Measured properties

When Cu (Fm-3m, fcc) is measured, the vacancy migration energy is 0.8 eV.
When KI (doped material, for K) is measured, the vacancy migration energy is 0.63 eV.
When Al (single vacancy) is measured, the vacancy migration energy is 0.65 eV.
Researchers measured CdTe (for Cd) and found that its vacancy migration energy is 0.8 eV.
Researchers measured NaCl (cation migration, for Na) and found that its vacancy migration energy is 0.68 eV.
When Sn (self-diffusion activation energy minus vacancy formation energy) is measured, the vacancy migration energy is 0.53 eV.
When LiF (cation vacancy motion enthalpy, for Li) is measured, the vacancy migration energy is 0.7 eV.
When CaF2 (for F) is measured, the vacancy migration energy is 0.51 eV.